W0.53NbMoTa (Im-3m, polycrystal, bcc, as-deposited by laser cladding, contains gas pores) was studied experimentally, and its Vickers hardness equals 497.6 kgf/mm².
Mg3Si4O10(OH)2 (talc) was studied experimentally, and its Vickers hardness equals 47 kgf/mm².